Laboratory data

As measured, K3PuCl6 (congruent) is found to have a melting point of 685 °C.
As measured, Pb3V2O8 is found to have a melting point of 960 °C.
As measured, UO2 (approximate) is found to have a melting point of 2800 °C.
As measured, B4C (ceramic, hot pressed, approximate) is found to have a melting point of 2450 °C.
As measured, PSF2Br is found to have a melting point of -137 °C.
As measured, BN (α, approximate) is found to have a melting point of 3000 °C.
Hg(NO3)2(H2O)0.5 was studied experimentally, and its melting point equals 79 °C.
KOH(H2O)4 was studied experimentally, and its melting point equals -34 °C.
As measured, MgO (listed as softening temperature) is found to have a melting point of 2800 °C.
TaC (Fm-3m, NaCl type) was studied experimentally, and its melting point equals 3740 °C.
HgBr2 was studied experimentally, and its melting point equals 235 °C.
S (prismatic) was studied experimentally, and its melting point equals 120 °C.